Experimental results

Fe3O4 (Fd-3m, magnetite, inverse spinel, visible light, polished section) | measured | reflectance 21 %
Bi (at 650 nm, polished surface, 293 K) | measured | reflectance 68 %